| compound | density [kg/m³], lab-measured |
|---|---|
| Al (fcc, solid at the melting point, 933 K) | 2550 |
| Na2SO3(H2O)7 (298 K) | 1530 |
| SiS2 (298 K) | 2020 |
| Al (473 K) | 2665 |
| Sr (100 K) | 2638 |
| HgTe (F-43m, sphalerite) | 8095 |
| Ni (whisker) | 8975 |
| Cu (150 K) | 9000 |
| Au | 19376 |
| SiO2 (amorphous, continuous fibre) | 2187 |
| Ge (α, 293 K) | 5323 |
| Al2O3 (ceramic, 99.5% Al2O3) | 3980 |
| Zn (293 K) | 7133 |
| HgCl2 | 5600 |
| Pb (400 K) | 11230 |
| Mg3.5Al9Si1.5O20 (P21/c, sapphirine) | 3490 |